Q: What defect level below the conduction band has been measured for Ge (single donor, for O-Li complex, 6 K)?
A: 10 meV.

Q: What defect level below the conduction band has been measured for Al0.29Ga0.71As (shallow hydrogenic donor, thermal ionization energy, approximate, lightly doped, in the dark, for Si)?
A: 14 meV.

Q: What defect level below the conduction band has been measured for Ge (donor, substitutional, at liquid-helium temperature, for Bi)?
A: 13 meV.

Q: What defect level below the conduction band has been measured for SnO2 (donor, for Sb)?
A: 35 meV.

Q: What defect level below the conduction band has been measured for GaAs (cubic, donor, for Si, 298 K)?
A: 6 meV.

Q: What defect level below the conduction band has been measured for SiC (P63mc, 4H, donor, hexagonal C site, for N)?
A: 61 meV.

Q: What defect level below the conduction band has been measured for Si (double donor, substitutional, ionisation of S+, for S)?
A: 614 meV.

Task: give the experimental result for CuInSe2 (I-42d, chalcopyrite, donor, for Se vacancy).
Answer: defect level below the conduction band 60 meV

Task: give the experimental result for SiC (F-43m, zincblende, donor, C site, for N).
Answer: defect level below the conduction band 54 meV

Task: give the experimental result for SiC (P63mc, 6H, donor, quasi-cubic k2 site, tentative assignment, thermal emission activation energy, for V).
Answer: defect level below the conduction band 1660 meV

Task: give the experimental result for GaP (donor, P site, low temperature, for O).
Answer: defect level below the conduction band 897 meV

Q: What defect level below the conduction band has been measured for Ge (donor, valley-orbit split excited 1s(T2) state, for P)?
A: 9.9 meV.

Task: give the experimental result for AlN (film, donor, Si-doped sample A, ND 4.1e18 cm-3, for Si).
Answer: defect level below the conduction band 254 meV

Q: What defect level below the conduction band has been measured for Si (double donor, singly ionized state (+/2+), ground state, for oxygen thermal donor TDD5)?
A: 133 meV.

Task: give the experimental result for SiC (6H, donor, cubic k1 site, for N).
Answer: defect level below the conduction band 138 meV

Task: give the experimental result for Ge (donor, ground state 1s(A1), for Sb).
Answer: defect level below the conduction band 10 meV